Experimental results

By experiment, one obtains for Pr (fcc, to distorted fcc (d-fcc)) a transition pressure of 62 kbar.